Values from experiment

Ag (at 580 nm) | experimental | refractive index 0.0496
Pt (at 410 nm, 298 K) | experimental | refractive index 1.75
Al4Ta3O13OH (at 589 nm, simpsonite, along c) | experimental | refractive index 2.01
SiO2 (at 589 nm, quartz, synthetic crystal, greatest principal value) | experimental | refractive index 1.553
NaAl(CO3)(OH)2 (at 589 nm, dawsonite, Albania natural crystal, least principal value) | experimental | refractive index 1.462
GaN (P63mc, at 1240 nm, wurtzite) | experimental | refractive index 2.29
Ge (Fd-3m, diamond, 300 K) | experimental | refractive index 3.98
ZnSe (infrared) | experimental | refractive index 2.41
BaTiO3 (at 632.8 nm, above the Curie temperature) | experimental | refractive index 2.42
Na2Cu(CO3)2(H2O)3 (P21/c, at 589 nm, chalconatronite, greatest principal value) | experimental | refractive index 1.576
ZnS (at 633 nm, uniaxial crystal, in the basal plane) | experimental | refractive index 2.352
RbClO4 (at 589 nm, orthorhombic, middle principal value) | experimental | refractive index 1.4701
SiC (P63mc, at 435.8 nm, 2H, along c) | experimental | refractive index 2.7966
Gd2(MoO4)3 (at 532.1 nm, along b) | experimental | refractive index 1.8545
NH4H2AsO4 (approximate, in the basal plane) | experimental | refractive index 1.58
CuI (F-43m, at 532 nm, zincblende) | experimental | refractive index 2.392
SiO2 (at 589 nm, α-tridymite, greatest principal value) | experimental | refractive index 1.483
As4S4 (P21/c, at 589 nm, realgar, middle principal value) | experimental | refractive index 2.7
Na3AlF6 (P21/c, at 589 nm, cryolite, monoclinic, least principal value) | experimental | refractive index 1.338
TiO2 (Pbca, at 589 nm, brookite, polarization-averaged) | experimental | refractive index 2.623
LiNbO3 (at 633 nm, along c) | experimental | refractive index 2.187
KB5O8(H2O)4 (at 400 nm, along b, 298 K) | experimental | refractive index 1.4453
MoSi2 (I4/mmm, at 288.3 nm, C11b, along c) | experimental | refractive index 2.282
LaB3O6 (at 589 nm, monoclinic, greatest principal value) | experimental | refractive index 1.798
BaMgF4 (at 1064.2 nm, middle principal value, 298 K) | experimental | refractive index 1.4604
(NH4)3MoO3F3 (at 589 nm) | experimental | refractive index 1.585
NH4Cl (solid, long-wavelength limit, n infinity) | experimental | refractive index 1.614
Y3Al5O12 (at 1060 nm, cubic garnet) | experimental | refractive index 1.82
CaMn(SiO3)2 (at 589 nm, greatest principal value) | experimental | refractive index 1.738
Sb2O3 (film, evaporated film, approximate) | experimental | refractive index 2.1
SrSO4 (at 589 nm, celestine, middle principal value, 291 K) | experimental | refractive index 1.6232
SiC (at 589 nm, greatest principal value) | experimental | refractive index 2.69